Laboratory data

[experimental] NaAlSi2O6 (at 589 nm, jadeite, greatest principal value): refractive index = 1.673
[experimental] KNd(WO4)2 (at 589 nm): refractive index = 1.857
[experimental] Si3N4 (P63/m, at 589 nm, β, along c): refractive index = 2.04
[experimental] AlP0.4Sb0.6 (at 1550 nm): refractive index = 3.05
[experimental] KB5O8(H2O)4 (at 217 nm, along c): refractive index = 1.4969
[experimental] KF (at 589 nm, 298 K): refractive index = 1.361
[experimental] Ta2O5 (film, at 8000 nm, e-beam evaporated or sputtered): refractive index = 1.95
[experimental] Cs2SO4 (at 434 nm, middle principal value): refractive index = 1.5756
[experimental] C (diamond, mid-infrared, rounded value): refractive index = 2.4
[experimental] Mn3AsO4(OH)4 (at 589 nm, flinkite): refractive index = 1.801
[experimental] TlGa(SO4)2(H2O)12 (at 718 nm, alum, 283 to 293 K): refractive index = 1.5011
[experimental] ZnS (at 1319 nm, CVD material): refractive index = 2.279